PbFe0.5Ta0.5O3 (powder) by measurement -> Néel temperature 170 K
ZnMn2Te4 (Fd-3m, spinel, sample contains ZnTe and unknown impurity) by measurement -> Néel temperature 120 K
Eu0.8Y0.2MnO3 by measurement -> Néel temperature 47 K
Eu by measurement -> Néel temperature 94 K
EuNiSi3 (I4/mmm, polycrystal, ThCr2Si2 type, antiferromagnetic below this, then ferromagnetic below about 35 K) by measurement -> Néel temperature 49 K
(NH4)Fe3(SO4)2(OH)6 (R-3m, jarosite, deuterated sample, upper of two transitions) by measurement -> Néel temperature 62 K
Th0.6U0.4Co2Si2 (I4/mmm, polycrystal, ThCr2Si2 type, U moments order, below ferromagnetic ordering of Co moments) by measurement -> Néel temperature 30 K
La2NiO4 by measurement -> Néel temperature 325 K
CeAs (Fm-3m, NaCl structure) by measurement -> Néel temperature 8.2 K
CeAl2 by measurement -> Néel temperature 4 K
V2O3 (coincides with monoclinic-corundum structure change) by measurement -> Néel temperature 150 K
Fe (Fm-3m, γ (fcc), coherent precipitates in Cu matrix) by measurement -> Néel temperature 67 K
NaCuMoO4(OH) (zero field) by measurement -> Néel temperature 0.63 K
(NH3)K3C60 (powder) by measurement -> Néel temperature 40 K
Co2.5Al0.5O4 (spinel) by measurement -> Néel temperature 38 K
PrO2 (stoichiometric, prepared under oxygen pressure above 200 atm) by measurement -> Néel temperature 14 K
Tm (transition from paramagnetic to c-axis sinusoidally modulated state) by measurement -> Néel temperature 58 K
RbCoF3 (Pm-3m) by measurement -> Néel temperature 98 K
EuCu2Ge2 (I4/mmm, ThCr2Si2 type, approximate) by measurement -> Néel temperature 15 K
BiCr0.8Ga0.2O3 (C2/c) by measurement -> Néel temperature 81 K
RbMnF3 by measurement -> Néel temperature 82 K
Sr2CoUO6 by measurement -> Néel temperature 7 K
Ca2MnO3.75F0.25 (I4/mmm, K2NiF4 type, weak ferromagnetism from canting at low temperature) by measurement -> Néel temperature 65 K
DyPtSn by measurement -> Néel temperature 8 K